Values from experiment

formula & method & core-level binding energy [eV] \\
\hline
CdS (P63mc, film, wurtzite, 2p1/2, for S) & experiment & 163 \\
Mg3Si4O10(OH)2 (2p, for Mg) & experiment & 50.5 \\
C3N4 (powder, graphitic, N 1s, sp2 nitrogen in C-N-C, for N, 298 K) & experiment & 398.8 \\
La0.6Sr0.4Co0.2Fe0.8O3 (ceramic, O 1s, bulk oxide component from curve fit, oxygen-deficient (3-delta), for O) & experiment & 528.5 \\
Ho (4s, exchange-split, for Ho) & experiment & 432.4 \\
Tc (4p, for Tc) & experiment & 39 \\
PbO (4f7/2, for Pb) & experiment & 137.3 \\
Cu5FeS4 (bornite, Cu 2p, Cu(I), unleached mineral, for Cu) & experiment & 932.5 \\
ZnO (O 1s, relative to Fermi level, for O) & experiment & 530.6 \\
LiMn2O4 (2p3/2, third of three components, for Mn) & experiment & 643.5 \\
NaCl (1s, on free-atom (vacuum level) scale, for Na) & experiment & 1077.4 \\
Ir (4s, for Ir) & experiment & 690 \\
K3Al(OH)6Mo6O18(H2O)7 (3d5/2, relative to C 1s = 285 eV, sample preheated to 100 C in spectrometer, may be partly dehydrated, for Mo) & experiment & 232.9 \\
LiNbO3 (R3c, 1s, Ti-diffused surface after Ar+ etching, C1s = 284.58 eV, for O) & experiment & 530.48 \\
Cr2O3 (2p3/2, for Cr) & experiment & 576.1 \\
Fe(OH)2 (O 1s, for O) & experiment & 531.3 \\
Ca (3p, for Ca) & experiment & 25.4 \\
Sc1.99Bi0.01O3 (powder, cubic, O 1s, lattice oxygen component, for O) & experiment & 529.6 \\
KNO3 (2p3/2, for K) & experiment & 292.9 \\
Si (2p, substrate under ~10 nm organosilane film, for Si) & experiment & 99.3 \\
MgO (1s, relative to Fermi level of Mg metal, for Mg) & experiment & 1305.3 \\
Ga (2s, for Ga) & experiment & 1302.6 \\
Fe2O3 (α, 1s, for O) & experiment & 530.2 \\
Cu2ZnSnS4 (2p3/2, main peak, for Cu) & experiment & 932.13 \\
CuInS2 (powder, 2p1/2, for S) & experiment & 163.05 \\
Si (L2 (2p1/2) level, relative to Fermi level, for Si) & experiment & 100 \\
Ho (4p1/2, for Ho) & experiment & 343.5 \\
Pt0.6Au0.4 (4d5/2, for Au) & experiment & 334.5 \\
Mg2Ni (2p3/2, relative to Fermi level, for Ni) & experiment & 852.7 \\
ZrO2 (film, O 1s, lattice oxygen component, nanocrystalline film, unirradiated and Ar-ion irradiated, for O) & experiment & 529.4 \\
Ag2Cu2O3 (film, 3d5/2, sputtered at -60 V bias, for Ag) & experiment & 367.7 \\
Tc (4p3/2, for Tc) & experiment & 39 \\